Values from experiment

CoSeO4(H2O)7 was studied experimentally, and its density equals 2.135 g/cm³.

As measured, HfB2 (hexagonal, theoretical (X-ray) density) is found to have a density of 11.2 g/cm³.

Pt0.678Rh0.322 (293 K) was studied experimentally, and its density equals 18.8 g/cm³.

SiO2 (quartz (trigonal, low-temperature)) was studied experimentally, and its density equals 2.65 g/cm³.

Zn (polycrystal, pure, soft, cast, 296 K) was studied experimentally, and its density equals 7.144 g/cm³.

SiO2 (quartz (amethyst quartz)) was studied experimentally, and its density equals 2.65 g/cm³.

As measured, K2NaAlF6 (Pa-3, elpasolite, calculated from unit cell) is found to have a density of 3.015 g/cm³.

SiC (rhombohedral) was studied experimentally, and its density equals 3.21 g/cm³.